- GaSe (P63/mmc, hexagonal, along c): electron mass (experimental) 1.6 m_e